| composition | refractive index, experimental |
|---|---|
| K2Ce(NO3)5(H2O)2 (at 647.6 nm, least principal value) | 1.4983 |
| Gd2O2S | 2.2 |
| PbMoO4 (I41/a, at 3750 nm, in the basal plane) | 2.2297 |
| Nd0.05Gd0.95Al3(BO3)4 (at 589.3 nm, along c) | 1.7012 |
| BeO (at 589 nm, bromellite, in the basal plane) | 1.719 |
| (NH4)4CeF8 (at 589 nm, greatest principal value) | 1.485 |
| Na2Ca2(CO3)3 (at 589 nm, shortite, greatest principal value) | 1.57 |
| Co(NH3)5Cl3 (middle principal value) | 1.699 |
| Al2O3 (R-3c, at 590 nm, corundum, ruby, in the basal plane) | 1.77 |
| CaCO3 (R-3c, at 589 nm, calcite, in the basal plane, 293 K) | 1.6583 |
| TaSi2 (P6222, at 12398 nm, C40, in the basal plane) | 10.662 |
| NaH2PO4(H2O) | 1.456 |